Laboratory data

SiC (hexagonal, 298 K) by measurement -> elastic constant C11 500 GPa
TiO2 (P42/mnm, rutile, 573 K) by measurement -> elastic constant C11 257 GPa
Y3Fe5O12 (Ia-3d, garnet) by measurement -> elastic constant C11 268 GPa
Ti0.6Nb0.4 (Im-3m, bcc, 300 K) by measurement -> elastic constant C11 156 GPa
Fe0.951Si0.049 (adiabatic, 298 K) by measurement -> elastic constant C11 220 GPa
Mo by measurement -> elastic constant C11 465 GPa
AlSb (F-43m, ZnS type, adiabatic) by measurement -> elastic constant C11 89 GPa
Fe (Im-3m, bcc, 298 K) by measurement -> elastic constant C11 232 GPa
Al2BeO4 (chrysoberyl, 298 K) by measurement -> elastic constant C11 528 GPa
GaSb by measurement -> elastic constant C11 88 GPa
LiF (Fm-3m, NaCl structure, adiabatic, extrapolated to 0 K, 0 K) by measurement -> elastic constant C11 125 GPa
PbMoO4 (I41/a, wulfenite, 298 K) by measurement -> elastic constant C11 108 GPa
Ti0.72V0.28 (Im-3m, bcc, 300 K) by measurement -> elastic constant C11 141 GPa
W (298 K) by measurement -> elastic constant C11 517 GPa
Mo by measurement -> elastic constant C11 475 GPa
AgI (bcc, 613 K) by measurement -> elastic constant C11 15 GPa
Y3Ga5O12 (Ia-3d, garnet, 300 K) by measurement -> elastic constant C11 290 GPa
GaP (cubic, 300 K) by measurement -> elastic constant C11 141 GPa
Si (Fd-3m, diamond, high purity, 150 ohm cm, 77 K) by measurement -> elastic constant C11 168 GPa
Ta (cubic, 298 K) by measurement -> elastic constant C11 260 GPa
KI (Fm-3m, NaCl structure, adiabatic, 4.2 K) by measurement -> elastic constant C11 34 GPa
GaSb (F-43m, 3e+18 carriers per cm³, zincblende, n-type, Te-doped, 300 K) by measurement -> elastic constant C11 88 GPa
PbMoO4 (tetragonal, 293 K) by measurement -> elastic constant C11 108 GPa
Fe0.940Si0.060 (adiabatic, 298 K) by measurement -> elastic constant C11 219 GPa